formula, source, thermal conductivity [W/(cm K)]
"Y3Al5O12 (Nd-doped, 1.4e20 cm-3, 300 K)", measured, 0.13
"AlN (purest crystals, 298 K)", measured, 3.2
"Pb (commercial purity, typical value, 298 K)", measured, 0.35
"PbS (Fm-3m, NaCl-type)", measured, 0.03
"MgAl2O4 (Fd-3m, spinel, 298 K)", measured, 0.15
TaC (cubic), measured, 0.22
"Cr (purity at least 99.9%, 300 K)", measured, 0.9
Nb (293 K), measured, 0.55